In the laboratory, LuFeB4 (YCrB4 type, 298 K) shows a unit cell of c = 3.353 Å.
According to lab measurements, ErH3 (fcc, high-pressure phase, extrapolated to ambient pressure) has a unit cell of a = 5.23 Å.
In the laboratory, Zr2Ag (I4/mmm, MoSi2 type) shows a unit cell of a = 3.246 Å, c = 12.004 Å.
According to lab measurements, PuBr3(H2O)6 (monoclinic) has a unit cell of a = 10.022 Å, b = 6.798 Å, c = 8.181 Å.
According to lab measurements, Ca3SiO5 (M3, subcell of the M3 superstructure) has a unit cell of a = 12.235 Å, b = 7.073 Å, c = 9.298 Å.
In the laboratory, CaAl2Si2O7(OH)2(H2O) (lawsonite, Ccmm setting) shows a unit cell of a = 8.795 Å, b = 5.847 Å, c = 13.142 Å.
In the laboratory, Si (diamond) shows a unit cell of a = 5.43 Å.
In the laboratory, Ge5Ho2Rh3 (Lu2Co3Si5 type) shows a unit cell of a = 11.353 Å, b = 11.976 Å, c = 5.813 Å.
According to lab measurements, Sm0.255Ta0.765W0.235O3 (cubic perovskite) has a unit cell of a = 3.866 Å.
According to lab measurements, Mn4Si7 (P-4c2, 298 K) has a unit cell of c = 17.455 Å.
In the laboratory, K4V(CN)6NO(KOH)0.5(H2O)0.5 (P-4) shows a unit cell of a = 9.035 Å, c = 9.153 Å.
According to lab measurements, Cu2In (P63/mmc, NiAs type, composition may deviate from nominal) has a unit cell of a = 4.27 Å, c = 5.24 Å.
According to lab measurements, MoF6 (orthorhombic, 253 K) has a unit cell of a = 9.65 Å, b = 8.68 Å, c = 5.05 Å.
According to lab measurements, BaCO3 (powder, witherite, 299 K) has a unit cell of a = 5.314 Å, b = 8.904 Å, c = 6.43 Å.
In the laboratory, La0.3Sr0.7FeO3 (Pm-3m, powder, cubic perovskite) shows a unit cell of a = 3.874 Å.
According to lab measurements, NaCaMn3Si5O14(OH) (marsturite) has a unit cell of a = 7.7 Å, b = 12.03 Å, c = 6.78 Å.
In the laboratory, Fe(SO4)Cl(H2O)6 (xitieshanite) shows a unit cell of a = 14.102 Å, b = 6.908 Å, c = 10.673 Å.
According to lab measurements, SrB6 (Pm-3m) has a unit cell of a = 4.193 Å.
In the laboratory, PbSO4 (anglesite) shows a unit cell of a = 8.47 Å, b = 5.39 Å, c = 6.94 Å.
In the laboratory, BaAl2Ge2O8 (feldspar) shows a unit cell of a = 8.799 Å, b = 13.371 Å, c = 14.727 Å.
In the laboratory, Pr0.67Sr0.33Mn0.96Fe0.04O3 (ceramic, orthorhombic perovskite, 298 K) shows a unit cell of a = 5.452 Å, b = 7.706 Å, c = 5.479 Å.
According to lab measurements, KRh(NO2)4(NH3)2 (cis, triclinic) has a unit cell of a = 7.346 Å, b = 17.13 Å, c = 8.945 Å.
In the laboratory, Ni31Si12 (hexagonal) shows a unit cell of a = 6.671 Å, c = 12.288 Å.
In the laboratory, Ce3Br(SiS4)2 (monoclinic) shows a unit cell of a = 15.704 Å.
In the laboratory, MoRe4 (I-43m, χ, α-Mn type) shows a unit cell of a = 9.55 Å.
In the laboratory, NiY3 (powder, minor phase in hydrogen-cycled Mg-Ni-Cu-Y alloy) shows a unit cell of a = 6.938 Å, b = 9.642 Å, c = 6.371 Å.
According to lab measurements, Bi2Sr2Ca2Cu3O10 (orthorhombic) has a unit cell of a = 5.4 Å, b = 5.41 Å, c = 37.18 Å.
According to lab measurements, RhSi (MnP type) has a unit cell of a = 5.531 Å, b = 6.362 Å, c = 3.063 Å.
In the laboratory, SmZn11 (P6/mmm, hexagonal SmZn12 type, approximate composition, partially occupied sites) shows a unit cell of a = 8.974 Å, c = 8.918 Å.
In the laboratory, C0.9N0.1Sr2CuO5.35 (powder, M-1201 type, tetragonal, nominal starting composition, high-pressure synthesis) shows a unit cell of a = 3.899 Å, c = 7.479 Å.
In the laboratory, KGdS2 (R-3m, α-NaFeO2 type) shows a unit cell of a = 4.075 Å, c = 21.89 Å.
In the laboratory, PtS2 (P-3m1, CdI2 type) shows a unit cell of a = 3.542 Å, c = 5.043 Å.